| formula | Curie temperature [K], experimental |
|---|---|
| Ni (conventional bulk) | 631 |
| Ni43Mn44Co2Sn11 (Fm-3m, polycrystal, L2_1 austenite, austenitic phase, in 100 Oe) | 334 |
| CoVSb | 58 |
| FeTe (hexagonal, 30 nm thick CVD nanoplate) | 220 |
| GdMn0.9Fe0.1O3 (Pnma, polycrystal, perovskite, approximate, applied field 200 Oe) | 31 |
| BaFe12O19 (M-type) | 723 |
| HoP (Fm-3m, NaCl type, ordering to noncollinear flopside spin structure) | 5.5 |
| Tb (helimagnetic to ferromagnetic transition) | 220 |
| YBaMn2O5 | 167 |
| Eu3Fe5O12 (garnet) | 562 |
| NdFe12B6 (R-3m, SrNi12B6 type, metastable hexagonal phase) | 230 |
| Fe3P | 716 |
| SmZn (Pm-3m, CsCl type) | 125 |
| Dy (P63/mmc, hcp, ferromagnetic to antiferromagnetic transition) | 85 |
| Li0.5Fe2.5O4 (spinel) | 958 |
| Ni0.6Mg0.4Fe2O4 (Fd-3m, ceramic, spinel, quenched from 1570 K) | 774 |
| Tb0.6Dy0.4Al2 (in 19 kOe field) | 99 |
| EuFe2P2 | 28 |
| La0.67Ca0.33MnO3 (film, perovskite, thick film on alumina, painted and fired) | 240 |
| Pd0.999Fe0.001 | 0.78 |
| GdRu2 | 85 |
| Li0.5Fe2.5O4 (spinel) | 950 |
| Fe3O4 (magnetite, bulk) | 851 |
| YbFe2 (polycrystal, cubic, in 5000 Oe) | 543 |